Laboratory data

| formula | unit cell, experimental |
|---|---|
| KNH2 (monoclinic) | a = 4.59 Å, b = 3.9 Å, c = 6.22 Å |